Laboratory data

Measurements on W (200 K) yield a Seebeck coefficient of -1.41 μV/K.
By experiment, one obtains for LaC2 a Seebeck coefficient of -9 μV/K.
By experiment, one obtains for Ir a Seebeck coefficient of 1.2 μV/K.
Measurements on BaCuTeF (P4/nmm, film, 1e+20 carriers per cm³, epitaxial film, p-type, 298 K) yield a Seebeck coefficient of 90 μV/K.
Measurements on Ag (1200 K) yield a Seebeck coefficient of 10.15 μV/K.
Measurements on Sb (rhombohedral, along c, 800 K) yield a Seebeck coefficient of 15 μV/K.
Measurements on Sm (older Pb reference scale, 300 K) yield a Seebeck coefficient of 1.2 μV/K.
By experiment, one obtains for Fe (80 K) a Seebeck coefficient of 12 μV/K.
Measurements on Cu2Se (p-type, 1.4-1.7e20 holes per cm3, 298 K) yield a Seebeck coefficient of 135 μV/K.
By experiment, one obtains for Ge0.82Mn0.18Te (polycrystal, 2.8e+21 carriers per cm³, rhombohedral, p-type, 298 K) a Seebeck coefficient of 40.64 μV/K.
By experiment, one obtains for Mo (473 K) a Seebeck coefficient of 11.2 μV/K.
Measurements on Cd3(As0.5P0.5)2 (1.9e+18 carriers per cm³, n-type, zero magnetic field, 300 K) yield a Seebeck coefficient of -69.8 μV/K.
By experiment, one obtains for W (473 K) a Seebeck coefficient of 7.4 μV/K.
Measurements on Au (1300 K) yield a Seebeck coefficient of 3.78 μV/K.
Measurements on Eu0.1Co4Sb12 (4.9e+20 carriers per cm³, filled skutterudite, nominal filling, 7.9% void occupancy found) yield a Seebeck coefficient of -116 μV/K.
Measurements on Ni (older Pb reference scale, 150 K) yield a Seebeck coefficient of -11 μV/K.